{"formula": "CdTe (zincblende, heavy hole, strained quantum well, approximate, with MnTe, CdTe's edge is higher)", "source": "experimental", "size of the valence band offset [eV]": 0.34}
{"formula": "Cu2O (with ZnO, Cu2O's edge is higher)", "source": "experimental", "size of the valence band offset [eV]": 1.7}